Researchers measured HgI2 (at 589 nm, red form, in the basal plane) and found that its refractive index is 2.748. Researchers measured C (Fd-3m, at 589 nm, diamond, yellow light) and found that its refractive index is 2.419. Researchers measured NaNdSiO4 (at 589 nm, hexagonal, in the basal plane) and found that its refractive index is 1.889. When BeAl2O4 (at 589 nm, chrysoberyl, synthetic alexandrite, Cr-doped, greatest principal value) is measured, the refractive index is 1.751. Researchers measured CuCl (F-43m, at 550 nm, sphalerite) and found that its refractive index is 1.93. Researchers measured Mg(OH)2 (P-3m1, at 589 nm, brucite, mean over optical directions) and found that its refractive index is 1.57. Researchers measured Gd2(MoO4)3 (at 1064 nm, greatest principal value) and found that its refractive index is 1.8637. Researchers measured La2O3 (film, at 500 nm, 1420 A thick film) and found that its refractive index is 1.84. Researchers measured KAl2(AlSi3O10)(OH)2 (at 440.8 nm, muscovite, fast ray, 48.68 um thick sheet) and found that its refractive index is 1.603. When H2O (at 486 nm, hexagonal ice, along c, 270 K) is measured, the refractive index is 1.3147. Researchers measured Mg3Al2(SiO4)3 (Ia-3d, at 589 nm, pyrope (garnet)) and found that its refractive index is 1.705. When Si2N2O (at 589 nm, sinoite, greatest principal value) is measured, the refractive index is 1.855. Researchers measured Mg2SiO4 (Pnma, at 589 nm, forsterite, least principal value) and found that its refractive index is 1.631. When ZnS (F-43m, zincblende, long-wavelength electronic limit) is measured, the refractive index is 2.24. When NaAl3(PO4)2(OH)4(H2O)2 (at 589 nm, wardite, least principal value) is measured, the refractive index is 1.59. Researchers measured LiFe(PO4)(OH) (at 589 nm, tavorite, average index) and found that its refractive index is 1.807. Researchers measured Ge (Fd-3m, diamond, approximate, over 1.8-25 um transmission range) and found that its refractive index is 4. Researchers measured Al2SiO5 (at 589 nm, andalusite, natural, 2.8% of Al replaced by Mn, Fe, Ti, middle principal value) and found that its refractive index is 1.641. Researchers measured Ni2(CO3)(OH)2(H2O) (at 589 nm, otwayite, in the basal plane) and found that its refractive index is 1.72. Researchers measured TiO2 (P42/mnm, at 480 nm, rutile, in the basal plane) and found that its refractive index is 2.75. When Al3(OH)3(PO4)2(H2O)5 (at 589 nm, wavellite, least principal value) is measured, the refractive index is 1.525. When SmOF (at 589 nm) is measured, the refractive index is 1.82. Researchers measured CdTe (F-43m, zincblende, 298 K) and found that its refractive index is 2.7. Researchers measured Na16(Si4O6(OH)5)2(Si8O15(OH)6)(OH)10(H2O)28 (C2, at 589 nm, revdite, natural, Lovozero, greatest principal value) and found that its refractive index is 1.49.